Measured properties

compound	Young's modulus (experimental) [GPa]
Cu0.9426Mn0.0574 (290 K)	124.1